Experimental results

Tb2(SO4)3 (powder, pseudocubic, pseudocubic cell, from few lines; formed by dehydrating octahydrate below 300 C) was studied experimentally, and its unit cell equals a = 6.59 Å.
As measured, LiEu3O4 (orthorhombic) is found to have a unit cell of a = 11.565 Å, b = 11.535 Å, c = 3.48 Å.
As measured, PuAl2 (Fd-3m, MgCu2 type, Pu-rich limit) is found to have a unit cell of a = 7.838 Å.
As measured, AlN (film, sputtered on Si(100) at 600 C) is found to have a unit cell of c = 5 Å.
AuBe (P213, FeSi type (B20)) was studied experimentally, and its unit cell equals a = 4.669 Å.
As measured, SrCdSnS4 (orthorhombic) is found to have a unit cell of a = 20.902 Å, b = 21.063 Å, c = 13.068 Å.
As measured, NaGaSi3O8 (low albite, 298 K) is found to have a unit cell of a = 8.166 Å, b = 12.857 Å, c = 7.203 Å.
As measured, Cr2B3 (orthorhombic) is found to have a unit cell of a = 3.026 Å, b = 18.115 Å, c = 2.954 Å.
K2Ag2Sn2S6 (orthorhombic) was studied experimentally, and its unit cell equals a = 9.923 Å, b = 30.274 Å, c = 8.554 Å.
As measured, Au (Fm-3m, fcc) is found to have a unit cell of a = 4.09 Å.
As measured, LuRu3B2 (P6/mmm, hexagonal CeCo3B2 type) is found to have a unit cell of a = 5.439 Å.
As measured, Fe0.65Cr0.35I2 (R-3m, CdCl2 type) is found to have a unit cell of a = 4.057 Å, c = 20.33 Å.